Experiments find that W (low coverage, for K) has a heat of adsorption of 2.9 eV.
Experiment gives W ((110) face, low coverage, for K) a heat of adsorption of 2.75 eV.
Experiment gives Ag ((111) face, ground-state interaction energy, coverage to zero, for Xe) a heat of adsorption of 0.23 eV.
Experiments find that NaCl ((001) face, single adatom, deduced with nucleation model, for Ag) has a heat of adsorption of 0.41 eV.